Experimental results

CaF2 (polycrystal, conventional coarse-grained, 298 K) by measurement -> Young's modulus 111 GPa
Zr (in tension) by measurement -> Young's modulus 99.284 GPa
B (vapour-deposited filament with thin tungsten boride core, amorphous to extremely fine-grained) by measurement -> Young's modulus 420 GPa
Ti (pure) by measurement -> Young's modulus 106.9 GPa
ZrO2 (ceramic) by measurement -> Young's modulus 207 GPa
Al2O3 ((0001) face, 298 K) by measurement -> Young's modulus 460 GPa
Y1.82Th0.09O2.91 (ceramic, single-phase Y2O3 + 9 mol% ThO2, under 1% porosity, 298 K) by measurement -> Young's modulus 173.6 GPa
Sm by measurement -> Young's modulus 55.2 GPa
Al2O3 (ceramic, sintered) by measurement -> Young's modulus 338 GPa
ZrSi2 (ceramic, hot pressed, grain size 20-30 um, 293 K) by measurement -> Young's modulus 234.8 GPa
Si (along [001], 300 K) by measurement -> Young's modulus 130 GPa
AlN (ceramic, hexagonal, 293 K) by measurement -> Young's modulus 315 GPa
B (listed as reinforcing material) by measurement -> Young's modulus 400 GPa
Pb(Zn0.3067Nb0.6133Ti0.08)O3 (1/s11 at constant field, perpendicular to poling axis) by measurement -> Young's modulus 11.5 GPa
BeO (P63mc, wurtzite) by measurement -> Young's modulus 392 GPa
W (bcc, from measured elastic constants, along [001]) by measurement -> Young's modulus 417 GPa
Mo (Hill average from single-crystal stiffnesses, 77 K) by measurement -> Young's modulus 326.9 GPa
BeO by measurement -> Young's modulus 340 GPa
Zn3As2 (polycrystal) by measurement -> Young's modulus 54 GPa
Ru (293 K) by measurement -> Young's modulus 410 GPa
SiC (ceramic, hot isostatically pressed, >99.5% SiC, zero porosity, guideline value) by measurement -> Young's modulus 450 GPa
SiC (F-43m, β, along [111], 300 K) by measurement -> Young's modulus 480 GPa
B (whisker, along its axis) by measurement -> Young's modulus 350 GPa
TiC (ceramic, hot-pressed) by measurement -> Young's modulus 392.27 GPa
W2C (Fe2N type) by measurement -> Young's modulus 421 GPa
Mg by measurement -> Young's modulus 45.5 GPa
Be2C (ceramic, hot pressed, 92% dense, 90-96% pure, 811 K) by measurement -> Young's modulus 316 GPa
Al (soft (annealed) state) by measurement -> Young's modulus 72 GPa
Be (polycrystal, annealed extrusions, 298 K) by measurement -> Young's modulus 303 GPa
Gd (P63/mmc, hcp) by measurement -> Young's modulus 56.3 GPa
SiO2 (amorphous, 293 K) by measurement -> Young's modulus 76 GPa
NaBr (polycrystal, cubic, 293 K) by measurement -> Young's modulus 28 GPa